Experimental results

ThBe13 (fcc) by measurement -> unit cell a = 10.363 Å
Sr(In0.5Nb0.5)O3 by measurement -> unit cell a = 4.057 Å
GeTe (NaCl type (distorted), high-temperature modification GeTe(I), pseudo-cubic cell) by measurement -> unit cell a = 6 Å
Tm2LiGe4 (powder, mP8-Tm2LiGe4 type) by measurement -> unit cell a = 4.005 Å, b = 3.874 Å, c = 8.124 Å
Th3Ge2 (P4/mbm, tetragonal) by measurement -> unit cell a = 7.97 Å, c = 4.17 Å
PbSe (Fm-3m, rock-salt) by measurement -> unit cell a = 6.152 Å
Al6(AsO4)3(OH)9(H2O)16 (bettertonite) by measurement -> unit cell a = 7.773 Å, b = 26.991 Å, c = 15.867 Å
TaCr2 (Fd-3m, C15) by measurement -> unit cell a = 6.96 Å
WO2 (monoclinic) by measurement -> unit cell a = 5.55 Å
VCo3 (D0_21) by measurement -> unit cell a = 5.037 Å, c = 12.29 Å
Ca5(PO4)3Cl (apatite) by measurement -> unit cell a = 9.63 Å, c = 6.78 Å
TiO2 (brookite) by measurement -> unit cell a = 5.45 Å, b = 9.18 Å, c = 5.15 Å
Cs2SnCl6 (Fm-3m, K2PtCl6 type) by measurement -> unit cell a = 10.355 Å
Mn5(SiO4)2(OH)2 (ribbeite) by measurement -> unit cell a = 4.8 Å, b = 10.73 Å, c = 15.67 Å
Tl7Pb (cubic) by measurement -> unit cell a = 4.86 Å
Al70Ni15Rh15 (decagonal quasicrystal, rounded period along tenfold axis, along c) by measurement -> unit cell c = 4 Å
YbNi4B (P6/mmm, 298 K) by measurement -> unit cell a = 4.938 Å
La0.75Zn0.25FeO3 (powder, orthoferrite, nominal composition) by measurement -> unit cell a = 5.566 Å, b = 7.853 Å, c = 5.553 Å
Bi2Sr2YCu2O8 (average subcell) by measurement -> unit cell c = 30.2 Å
Gd2Co3 (cubic) by measurement -> unit cell a = 7.98 Å
TmFe4B (P6/mmm, CeCo4B type, 298 K) by measurement -> unit cell a = 5.031 Å
KYbSiS4 (monoclinic) by measurement -> unit cell b = 6.557 Å
K2SnCl6 (Fm-3m, K2PtCl6 type) by measurement -> unit cell a = 9.96 Å
SrBe0.75Si1.25 (P6/mmm, AlB2 type) by measurement -> unit cell a = 4.03 Å, c = 4.68 Å
Gd by measurement -> unit cell a = 3.63 Å, c = 5.78 Å
InAlZn4O7 (P63/mmc, (1,4)-type) by measurement -> unit cell a = 3.277 Å, c = 32.72 Å
Ca0.03WO3 (tetragonal perovskite tungsten bronze) by measurement -> unit cell a = 5.244 Å, c = 3.873 Å
Ag0.5Pb1.75SiSe4 (cubic) by measurement -> unit cell a = 14.499 Å
Zn0.57Fe2.43O4.215 (γ, cation-deficient spinel) by measurement -> unit cell a = 8.401 Å
SmFe0.9Co0.1AsO (P4/nmm, ZrCuSiAs type) by measurement -> unit cell a = 3.939 Å, c = 8.467 Å
LaTe3 (orthorhombic (pseudotetragonal)) by measurement -> unit cell a = 4.41 Å, c = 26.14 Å
Mo (cI2, 298 K) by measurement -> unit cell a = 3.147 Å